Reported measurements

## YBa2Cu3O7 (film, nominal O7-x, x not stated; 0.5 um film on buffered metal tape)
Measured results
superconducting temperature: 90 K

## YBa2Cu3O7 (film, Y-123, oxygen content 7-x)
Measured results
superconducting temperature: 91 K

## NbN
Measured results
superconducting temperature: 13 K

## YBa2Cu3O6.7 (orthorhombic, approximate oxygen content, in biphasic sample)
Measured results
superconducting temperature: 60 K

## CeCu2Si2 (I4/mmm, polycrystal, ThCr2Si2 type, approximate value, nearly single-phase sample)
Measured results
superconducting temperature: 0.6 K

## K0.6Fe2Se2 (ammonia removed at 200 C after ammonothermal intercalation)
Measured results
superconducting temperature: 30 K

## La1.85Sr0.15CuO4 (I4/mmm, oxygen content 4-delta)
Measured results
superconducting temperature: 40 K

## Mo3Si (crystalline)
Measured results
superconducting temperature: 1.4 K

## YBa2Cu4O8 (ceramic, 124 phase, zero resistance)
Measured results
superconducting temperature: 72.5 K

## BiNa (tetragonal)
Measured results
superconducting temperature: 2.25 K

## KC8 (graphite intercalation compound)
Measured results
superconducting temperature: 0.2 K

## TiO (Fm-3m, NaCl type, highest for the substance)
Measured results
superconducting temperature: 2.3 K

## V3Ga (without applied pressure)
Measured results
superconducting temperature: 14.06 K

## Nb0.67Ti0.33
Measured results
superconducting temperature: 10.3 K

## Tl2Ba2CuO6 (tetragonal)
Measured results
superconducting temperature: 90 K

## Sm0.33Eu0.33Gd0.33Ba2Cu3O7 (RE123, onset, melt-grown in 0.1% O2, oxygen-annealed, contains some 211 particles, oxygen content nominal)
Measured results
superconducting temperature: 92.6 K

## VN (cubic)
Measured results
superconducting temperature: 8.2 K

## Ce0.6Gd0.4O0.84F0.16FeAs (1111)
Measured results
superconducting temperature: 47.5 K

## Ti0.405Zr0.595 (α^m (martensitic hcp), martensitic structure)
Measured results
superconducting temperature: 1.11 K

## Co0.3Ni0.4Rh0.3Zr2 (I4/mcm, CuAl2 type)
Measured results
superconducting temperature: 4.3 K

## ErMo6S8 (R-3, Chevrel phase, rhombohedral)
Measured results
superconducting temperature: 1.9 K

## Bi2Sr2CaCu2O8 (film, 2212, zero resistance, film with c = 30.8 A and under 10% 2223 phase, oxygen content not determined)
Measured results
superconducting temperature: 86 K

## Fe1.03Te0.7Se0.3
Measured results
superconducting temperature: 13 K

## YBa2Cu3O6.4 (contains ortho-II domains)
Measured results
superconducting temperature: 38 K

## Tl2Ba2CuO6 (maximum Tc, with excess oxygen x)
Measured results
superconducting temperature: 82 K

## Y0.5Nd0.5SrBaCu3O6.94 (polycrystal, orthorhombic perovskite, oxygen-annealed only)
Measured results
superconducting temperature: 78.86 K

## YBa2Cu3O6.85 (orthorhombic, maximum, at optimal oxygen content)
Measured results
superconducting temperature: 92 K

## Ba2YCu3O7 (Pmmm, approximate; measured in mixed-phase sample, oxygen content about 7.0)
Measured results
superconducting temperature: 94 K

## Pb0.88Bi0.12
Measured results
superconducting temperature: 7.66 K

## NbC (Fm-3m, film, B1, as-deposited, before ion irradiation)
Measured results
superconducting temperature: 11 K

## La1.8Sr0.2CuO4 (I4/mmm, K2NiF4 type)
Measured results
superconducting temperature: 38 K

## ThSi2 (α (C_c))
Measured results
superconducting temperature: 3.2 K